[measured] PbBr2 (orthorhombic): melting point = 371 °C
[measured] Rh (cubic): melting point = 1960 °C
[measured] EuI2 (Pbca, orthorhombic): melting point = 541 °C
[measured] InI (orthorhombic): melting point = 364 °C
[measured] PbGe3O7 (incongruent): melting point = 920 °C
[measured] CSTe: melting point = -54 °C
[measured] Na2B4O7(H2O)10 (borax, when heated rapidly): melting point = 75 °C
[measured] Na3AlF6 (P21/c, cryolite): melting point = 1010 °C
[measured] GeH3PH2: melting point = -133 °C
[measured] KBr: melting point = 741 °C
[measured] HClO4(H2O)2 (solid): melting point = -21 °C
[measured] Na3AsO4(H2O)12 (approximate): melting point = 86 °C
[measured] CaGd3F11 (γ, cubic): melting point = 1300 °C
[measured] ThC2: melting point = 2550 °C
[measured] Re2O7: melting point = 298 °C
[measured] NpF6 (Pnma, orthorhombic): melting point = 55 °C